| composition | unit cell, experimental |
|---|---|
| U3Si (I4/mcm, D0c) | a = 6.02 Å, c = 8.68 Å |
| Ni0.555Ti0.156Fe2.289O4 (Fd-3m, polycrystal, spinel, 298 K) | a = 8.373 Å |